Experimental results

Task: give the experimental result for Cd3As2 (3e+18 carriers per cm³, n-type, approximate maximum, 500 K).
Answer: Seebeck coefficient -85 μV/K

Task: give the experimental result for Zr (1000 K).
Answer: Seebeck coefficient -3 μV/K

Q: What Seebeck coefficient has been measured for HfB2 (298 K)?
A: -1.2 μV/K.

Task: give the experimental result for Pb0.98Na0.02Te(MgTe)0.02 (1e+20 carriers per cm³, p-type, 298 K).
Answer: Seebeck coefficient 88 μV/K

Q: What Seebeck coefficient has been measured for Cu (absolute thermopower, smoothed reference values, 873 K)?
A: 4.93 μV/K.

Task: give the experimental result for Pb0.995Sn0.005Te0.997I0.003 (Fm-3m, 6.1e+19 carriers per cm³, rock-salt, n-type, iodine-doped, 298 K).
Answer: Seebeck coefficient -51.3 μV/K

Q: What Seebeck coefficient has been measured for Cr (older Pb reference scale, 273 K)?
A: 18.8 μV/K.

Task: give the experimental result for Sr8Al6Ga10Si30 (4.6e+21 carriers per cm³, type I clathrate, n-type, 298 K).
Answer: Seebeck coefficient -10 μV/K

Q: What Seebeck coefficient has been measured for InP (polycrystal, 2.2e+17 carriers per cm³, n-type, 300 K)?
A: -300 μV/K.

Task: give the experimental result for Co (600 K).
Answer: Seebeck coefficient -48 μV/K

Q: What Seebeck coefficient has been measured for VO2 (high-temperature metallic, 373 K)?
A: -21 μV/K.

Task: give the experimental result for Pb0.999In0.001Te (polycrystal, 5.1e+18 carriers per cm³, n-type, spark plasma sintered, 300 K).
Answer: Seebeck coefficient -191 μV/K

Task: give the experimental result for Li (273 K).
Answer: Seebeck coefficient 10.6 μV/K

Q: What Seebeck coefficient has been measured for NbN (298 K)?
A: -1.65 μV/K.

Q: What Seebeck coefficient has been measured for Cr (Im-3m, bcc)?
A: 16.2 μV/K.

Q: What Seebeck coefficient has been measured for Cu1.998S (4.1e+17 carriers per cm³, p-type, 300 K)?
A: 180 μV/K.

Q: What Seebeck coefficient has been measured for CeCu2.05Si2 (maximum of S(T), approximate temperature, 170 K)?
A: 25 μV/K.

Task: give the experimental result for Cr (older Pb reference scale, 80 K).
Answer: Seebeck coefficient 5 μV/K

Task: give the experimental result for Ge0.3Si0.7 (p-type, 1.8e20 cm-3 B, 573 K).
Answer: Seebeck coefficient 175 μV/K

Task: give the experimental result for BiCuSeO (P4/nmm, ZrCuSiAs type, undoped, p-type, carrier density 1e18 at room temperature, 923 K).
Answer: Seebeck coefficient 425 μV/K

Task: give the experimental result for Sr (100 K).
Answer: Seebeck coefficient -3 μV/K

Task: give the experimental result for Mg (273 K).
Answer: Seebeck coefficient -1.4 μV/K

Task: give the experimental result for SnSe (polycrystal, 2.5e+18 carriers per cm³, n-type, 1% Sb-doped, sintered nanostructured, 823 K).
Answer: Seebeck coefficient -280.2 μV/K

Task: give the experimental result for Bi2(Te0.88Se0.12)3 (film, 3.3e+19 carriers per cm³, n-type, 298 K).
Answer: Seebeck coefficient -215 μV/K

Task: give the experimental result for Ag42.5In42.5Yb15 (icosahedral quasicrystal, 298 K).
Answer: Seebeck coefficient 12 μV/K

Q: What Seebeck coefficient has been measured for CeSi2?
A: 7.8 μV/K.

Q: What Seebeck coefficient has been measured for Ce2C3?
A: 1.3 μV/K.

Q: What Seebeck coefficient has been measured for U (Cmcm, α, at the alpha-beta transformation temperature, 941 K)?
A: 18 μV/K.

Task: give the experimental result for VN0.80.
Answer: Seebeck coefficient 1.5 μV/K

Q: What Seebeck coefficient has been measured for InAs0.9P0.1 (polycrystal, n-type, carriers 5e16 to 5e17 per cm3, 773 K)?
A: -260 μV/K.

Task: give the experimental result for YBa2Cu3O7 (approximate value, in the basal plane, 298 K).
Answer: Seebeck coefficient 3 μV/K

Q: What Seebeck coefficient has been measured for Sb2Te3 (R-3m, film, 1.1e+19 carriers per cm³, rhombohedral, p-type, (00l)-oriented MBE film, about 200 nm)?
A: 159.86 μV/K.